Laboratory data

compound	electron mobility (measured) [cm²/(V s)]
Ba7.79Ga14.81Si31.40 (polycrystal, 4.4e+20 carriers per cm³, clathrate, n-type, Hall, 298 K)	8.4
Si (Fd-3m, diamond cubic, majority carrier, 300 K)	1400